composition	Curie-Weiss temperature (experimental) [K]
Tb0.2Y0.8Ni2B2C (in the basal plane)	2.46
RbNiF3 (6H)	-130
Gd4Au (amorphous, splat-cooled foil, high-temperature Curie-Weiss fit)	164
KMnF3	-204
Tb2RhSi3 (AlB2-derived hexagonal)	6
Fe0.8141Si0.1859 (bcc)	976
Tb2(SO4)3(H2O)8	-16
DyNiSi3	-27
LaBaMn0.5Ni0.5O4 (powder, K2NiF4 type, Curie-Weiss fit above 600 K)	-140
GdIr4B4 (P42/n, NdCo4B4 type)	35
Rb2MnCl6 (Fm-3m, K2PtCl6 type)	-26
Pr (α, fit over 15-290 K)	-22
K2V8O16 (metallic state)	-290
CuCr2Se3.6Br0.4	405
HoN	12
YbAlB4 (α, Curie-Weiss fit above 150 K, 0.1 T, along c)	-110
(Rh0.85Ru0.15)0.999Fe0.001 (from excess susceptibility of dilute Fe)	-10.4
Cr(NH3)6Cl2	0
Ag3Co2SbO6 (delafossite type, approximate, high-temperature Curie-Weiss fit)	-10
La0.968Mn0.968O3	170
YbPdSb (F-43m, MgAgAs type)	-9
CsCuCl3 (fit below 420 K Jahn-Teller transition, along c)	21.5
PrGa2 (P6/mmm, AlB2 type)	9
NiO (NaCl type, rhombohedrally distorted)	-1310